Experimental results

MgAl2O4 (Fd-3m, ceramic, spinel, ceramic of density 3.3 g/cm3) | measured | breakdown field 0.1 MV/cm
BN (cubic) | measured | breakdown field 6 MV/cm
SiC (F-43m, 3C, 298 K) | measured | breakdown field 0.8 MV/cm
TiO2 (film, reactively sputtered, 100-200 nm thick) | measured | breakdown field 0.24 MV/cm
MoS2 (multilayer) | measured | breakdown field 0.12 MV/cm
Al2O3 (amorphous, film, average field, 25 nm ALD film in MOSFET) | measured | breakdown field 11 MV/cm
GaAs (at doping of 1e17 cm-3, 298 K) | measured | breakdown field 0.6 MV/cm
SiO2 (amorphous, film, oxygen-implanted surface oxide, annealed at 900 C) | measured | breakdown field 8.5 MV/cm
LaScO3 (film, orthorhombic, epitaxial film) | measured | breakdown field 0.6 MV/cm
KAl2(AlSi3O10)(OH)2 (muscovite, 0.025 mm thick mica sheet) | measured | breakdown field 1.6 MV/cm
BeO (ceramic, 99.5% purity substrate) | measured | breakdown field 0.095 MV/cm